Laboratory data

formula & method & Young's modulus [GPa] \\
\hline
SiC (VLS whisker) & experiment & 580 \\
WC (293 K) & experiment & 713 \\
CaF2 (polycrystal, Hill average computed from single-crystal elastic constants, 298 K) & experiment & 110 \\
Ti2SC (211 MAX phase) & experiment & 293 \\
Si3N4 (ceramic, hot-pressed engineering ceramic) & experiment & 290 \\
Cu50Zr50 (amorphous, melt-spun metallic glass ribbon) & experiment & 85 \\
Au (polycrystal, annealed, 298 K) & experiment & 83 \\
MgAl2O4 & experiment & 280 \\